Values from experiment

compound & method & activation energy of ionic conduction [kcal/mol] \\
\hline
Zr0.9Sc0.2O2.1 (ceramic, for O, 773 to 1273 K) & experiment & 20 \\
Zr0.84Ca0.16O1.84 (Fm-3m, ceramic, fluorite, in Ar, for O, 1073 to 2273 K) & experiment & 34 \\
AgCl (fcc, for Ag) & experiment & 8 \\